Experimental results

formula & method & unit cell \\
\hline
(NH4)6MnMo9O32(H2O)8 (R-3m, powder) & experiment & a = 15.82 Å, c = 12.3 Å \\
Ag3NSeO3 (R3c, α) & experiment & a = 8.462 Å, c = 11.372 Å \\
Gd2SiO5 (monoclinic P) & experiment & a = 9.12 Å, b = 7.06 Å, c = 6.73 Å \\
PrFeO3 (powder, 293 K) & experiment & a = 5.483 Å, b = 5.578 Å \\
VF3 (orthorhombic, prepared from solution, 298 K) & experiment & a = 7.425 Å, b = 12.835 Å, c = 7.563 Å \\
HgSb4S8 (livingstonite) & experiment & a = 30.567 Å, b = 4.015 Å, c = 21.465 Å \\
KAlSi3O8 (sanidine (monoclinic, disordered)) & experiment & a = 8.56 Å, b = 13.03 Å, c = 7.18 Å \\
(NH4)2Mn0.8Fe0.2F5 & experiment & a = 6.264 Å, b = 7.862 Å, c = 10.808 Å \\
KBr & experiment & a = 6.586 Å \\
MgSO3(H2O)6 (hexagonal) & experiment & a = 8.838 Å, c = 9.08 Å \\
CuFe6(PO4)4(OH)8(H2O)4 (chalcosiderite) & experiment & a = 7.653 Å, b = 7.873 Å, c = 10.19 Å \\
KO2 (cubic, pyrite-like, disordered O2 groups, 573 K) & experiment & a = 6.12 Å \\